Measured properties

| formula | superconducting temperature [K], experimental |
|---|---|
| CHf0.3Mo0.7 (Fm-3m, B1) | 5.5 |
| FeSe0.5Te0.5 (film, highest value, compressively strained epitaxial film) | 21 |
| La0.9Y0.1Co2B2 (polycrystal) | 4.4 |
| EuBa2Cu3O6.98 (Pmmm, orthorhombic) | 95 |
| Cr (film, ion-beam sputtered with Kr, gas incorporated) | 0.9 |
| Hg (amorphous, solid) | 3.9 |
| HoMo6S8 (upper critical temperature of reentrant superconductor) | 1.8 |
| TlSr1.25La0.75CuO5 (P4/mmm, polycrystal, 1021 type, approximate onset, oxygen content 5+delta) | 40 |
| La1.7Pr0.1Sr0.2CuO4 (onset, nominal oxygen content) | 36 |
| Sr2RuO4 (tetragonal layered perovskite) | 1.5 |
| IrGe | 4.7 |
| Tl2Ba2CaCu2O8 (2212) | 100 |
| HgBa2CuO4 (Hg-1201, tetragonal) | 94 |
| ErRh4B4 (upper transition of re-entrant superconductor) | 8.7 |
| UPt3 (hexagonal, upper of two superconducting transitions) | 0.58 |
| Mo5.25Nb0.75Se8 (hR15 (Mo6PbS8 type)) | 6.2 |
| SiMo3 (Pm-3n, A15) | 1.4 |
| Tl0.5Pb0.5Sr2CaCu2O7 (tetragonal, approximate) | 85 |
| Mo6S8 | 1.8 |
| Ti (α) | 0.39 |
| Bi2Sr2CaCu2O8 (Bi2212, approximate, typical of the phase) | 85 |
| Fe3Lu2Si5 | 6.1 |
| Bi2Sr2Ca2Cu3O10 (maximum Tc, with excess oxygen x) | 107 |
| GeIrLa (tI12 (LaPtSi)) | 1.6 |